Laboratory data

- MnSi1.7 (298 K): heat capacity (lab-measured) 14.007 cal/(mol K)